When Na2B4O7 (amorphous, 298 K) is measured, the standard entropy is 46.1 cal/(mol K).
Researchers measured K2SiO3 (298 K) and found that its standard entropy is 34.9 cal/(mol K).